Measured properties

formula & method & hyperfine field [T] \\
\hline
Fe3C (film, cementite (θ), average of sites, laser-carburised iron surface, phase mixture, for Fe) & experiment & 21.1 \\
HoCu2Si2 (from fit to nuclear Schottky peak, antiferromagnetic state, for Ho) & experiment & 500 \\
Fe1.80Sn0.20O3 (powder, corundum-related alpha-Fe2O3 type, second sextet, Fe3+ near Sn4+, for Fe, 298 K) & experiment & 46.5 \\
Fe2O3 (R-3c, hematite (α), antiferromagnetic state, for Fe, 77 K) & experiment & 54.2 \\
YCo12B6 (18h site, h1 subspectrum, 0.5 wt% 57Fe, low temperature, for Fe) & experiment & 14.9 \\
Fe (Im-3m, powder, α, minor phase in oxide particles, for Fe, 298 K) & experiment & 33.1 \\
YBaFe2O5 (charge-ordered, Fe2+ site, approximate value, for Fe) & experiment & 8 \\
Fe2B (polycrystal, phase in multiphase ribbon annealed at 600 C, for Fe, 298 K) & experiment & 22.8 \\
La2Co14B (16k2 site, for Co, in the basal plane, 4.2 K) & experiment & 10.81 \\
SrFeO3 (cubic perovskite, for Fe, 78 K) & experiment & 29 \\
Fe (dilute impurity in iron host, for Ba) & experiment & 8.5 \\
Gd(Fe0.83Al0.17)12 (I4/mmm, ThMn12 type, subspectrum I, assigned to 8i site, annealed, for Fe, 298 K) & experiment & 26.8 \\
Fe3Al0.5Si0.5 (Fe with 7 Fe nearest neighbours (disorder component), for Fe, 298 K) & experiment & 25.74 \\
Li0.36Zn0.2Ni0.08Fe2.36O4 (Fd-3m, spinel, tetrahedral A site, for Fe) & experiment & 38.2 \\
FeO(OH) (lepidocrocite, approximate value, for Fe, 4.2 K) & experiment & 46 \\
Fe2O3 (powder, hematite, mineral phase in soil sample, for Fe, 77 K) & experiment & 53.1 \\
Fe (powder, α, residual Fe in Tb-Fe powder milled 12 h, for Fe, 298 K) & experiment & 33 \\
FeSn (P6/mmm, B35, saturation value, third group of sextets, for Fe) & experiment & 13.9 \\
Gd2Fe14B (4e site, for Fe, 298 K) & experiment & 27.8 \\
MgFe2O4 (spinel, tetrahedral A site, for Fe) & experiment & 49.5 \\
Fe81Ga19 (D03, mean field, intermediate site with Fe on Ga positions, off-stoichiometric D03, for Fe, 298 K) & experiment & 25.8 \\
Pr2Fe14B (4c site, for Fe, 298 K) & experiment & 28 \\
Y2Co14B (4e site, for Co, 4.2 K) & experiment & 9.4 \\
CoGa1.8Fe0.2O4 (Fd-3m, spinel, octahedral B site, mean value, zero applied field, low temperature, for Fe) & experiment & 50.5 \\
Sm3Fe5O12 (garnet, octahedral a site, for Fe, 295 K) & experiment & 49.6 \\
Fe (Im-3m, bcc, at interstitial positive muon, negative sign, Lorentz field subtracted, for mu+, 290 K) & experiment & 1.0783 \\
Fe2O3 (R-3c, powder, hematite, natural sample, for Fe, 110 K) & experiment & 53.6 \\
SrFe11O19 (P63/mmc, powder, magnetoplumbite, 2b site, nominal Fe-deficient composition, for Fe, 298 K) & experiment & 41.3 \\
Ni0.4Cu0.2Zn0.4Fe2O4 (Fd-3m, powder, spinel, B (octahedral) site, calcined at 950 C, for Fe, 298 K) & experiment & 40.73 \\
La2Fe14B (8j2 site, for Fe, 298 K) & experiment & 33.4 \\
Fe0.55Mn0.325Al0.125 (powder, fcc, mean of field distribution, disordered quenched alloy, nominal composition, for Fe, 298 K) & experiment & 0.939 \\
Fe2O3 (maghemite, same for both sextets, for Fe, 298 K) & experiment & 50 \\